[experimental] NaAl11O17 (P63/mmc, β-alumina): density = 3.24 g/cm³
[experimental] W (bulk literature value): density = 19.3 g/cm³
[experimental] ZnSb2O6 (P42/mnm, ordoñezite): density = 6.635 g/cm³
[experimental] Mg6Cr2(OH)16CO3(H2O)4 (stichtite): density = 2.1 g/cm³
[experimental] Cu(NH3)4(NO3)2: density = 1.79 g/cm³
[experimental] Gd2Si2O7: density = 5.34 g/cm³
[experimental] Fe2.9GeTe2 (hexagonal, calculated from lattice parameters, 298 K): density = 7.15 g/cm³
[experimental] Cu6(Si6O18)(H2O)6 (R-3, dioptase, calculated from X-ray cell): density = 3.296 g/cm³
[experimental] MnO2 (polianite): density = 5.04 g/cm³
[experimental] SiC (ceramic, sintered): density = 3.21 g/cm³
[experimental] S (α): density = 2.074 g/cm³
[experimental] Nd (hexagonal close packed, 293 K): density = 7.004 g/cm³